formula	Vickers hardness (experimental) [kgf/mm²]
Ir	420
B4C (ceramic, hot pressed, 1 kg load)	3410